Reported measurements

Experiments find that ThB4 (approximate, 293 K) has a thermal conductivity of 25 W/(m K). Experiments find that Nd2S3 (β, 100 K) has a thermal conductivity of 1.13 W/(m K). Experiments find that CaLa2S4 (I-43d, 500 K) has a thermal conductivity of 1.5 W/(m K). Experiment gives (BiS)1.2(TiS2)2 (polycrystal, misfit-layered, lattice part, textured polycrystal, in the basal plane, 770 K) a thermal conductivity of 0.3 W/(m K).